compound & method & extinction coefficient \\
\hline
Ir (at 400 nm) & experiment & 3.35 \\